composition, source, Young's modulus [GPa]
"SiC (ceramic, hot pressed, 98-99% SiC, <0.1% porosity, guideline value)", measured, 440
Al (293 K), measured, 69
"SiC (ceramic, hot-pressed, 2% B4C additive, Ceradyne 146I, 298 K)", measured, 450
"BN (ceramic, hexagonal, hot-pressed, perpendicular to pressing, 298 K)", measured, 33.78
"Ba8Ni3Si43 (clathrate, 298 K)", measured, 137
"Ni2Si (film, average in polycrystalline thin film)", measured, 161
"AlN (ceramic, translucent, Y impurity)", measured, 304
"SiC (ceramic, sintered)", measured, 431
"W (annealed, 298 K)", measured, 407
"ZrSiO4 (ceramic, zircon, 5-15% porosity)", measured, 207
Cu0.706Zn0.294, measured, 101
"Al2O3 (ceramic, 99.9% pure, MgO-doped, <0.1% porosity)", measured, 380
"Ti (polycrystal, alpha, commercially pure)", measured, 116
Fe (along [110]), measured, 200
SiC (298 K), measured, 396
"PbTe (Fm-3m, rock salt)", measured, 54.1
Si, measured, 179
"Zr0.9Y0.2O2.1 (cubic, yttria-stabilized zirconia, 10 mol% Y2O3, at kHz frequency, along [100], 300 K)", measured, 343
"Gd9(SiO4)6O1.5 (P63/m, oxyapatite)", measured, 152
"La0.5Sr0.5Co0.5Fe0.5O3 (ceramic, oxygen content 3-δ)", measured, 131
Cu0.973Sn0.027 (293 K), measured, 110
"Au (polycrystal, drawn wire)", measured, 84.3
As, measured, 39.8
"Al2O3 (ceramic, 99.5% alumina, >99% dense, microwave-annealed 1400 C, 40 mm tile)", measured, 370.7